Reported measurements

## TeBr4 (relative to 125I/Cu source, for Te, 80 K)
Measured results
isomer shift: 1.6 mm/s

## FeCo (Pm-3m, powder, ordered CsCl type, relative to natural Sn; dilute 119Sn impurity (1 at.% Sn) at Co site, for Sn, 298 K)
Measured results
isomer shift: -0.18 mm/s

## NH4Sn2F5 (against alpha-Sn, for Sn, 80 K)
Measured results
isomer shift: 1.28 mm/s

## Sn (β, 119Sn, against BaSnO3 at 77 K, for Sn)
Measured results
isomer shift: 2.559 mm/s